As measured, Si (polycrystal) is found to have a Young's modulus of 176 GPa.
Si3N4 (ceramic, 293 K) was studied experimentally, and its Young's modulus equals 310 GPa.
As measured, Al87Fe6.7Gd6.3 (amorphous) is found to have a Young's modulus of 58 GPa.
U (polycrystal, alpha, as cast, 298 K) was studied experimentally, and its Young's modulus equals 205 GPa.
As measured, Mg is found to have a Young's modulus of 42.1 GPa.
Al (Fm-3m, polycrystal, fcc, random crystal orientations) was studied experimentally, and its Young's modulus equals 68.9 GPa.
As measured, Ta (293 K) is found to have a Young's modulus of 184 GPa.
SiC (ceramic, 6H + 15R, hot-pressed) was studied experimentally, and its Young's modulus equals 452 GPa.